Values from experiment

In the laboratory, Na2Cr2O7 (298 K) shows a formation enthalpy of -1980 kJ/mol.
In the laboratory, ZrC (298 K) shows a formation enthalpy of -197 kJ/mol.
According to lab measurements, SnCl2 (298 K) has a formation enthalpy of -350 kJ/mol.
In the laboratory, Ca3N2 shows a formation enthalpy of -456 kJ/mol.
According to lab measurements, La2S3 (298 K) has a formation enthalpy of -1230 kJ/mol.
In the laboratory, FeAl2O4 shows a formation enthalpy of -1970 kJ/mol.
According to lab measurements, Ca3Fe2Si3O12 (Ia-3d, andradite, optimized from reaction equilibria, 298 K) has a formation enthalpy of -5770 kJ/mol.
In the laboratory, Al2O3 (ρ, 298.15 K) shows a formation enthalpy of -1660 kJ/mol.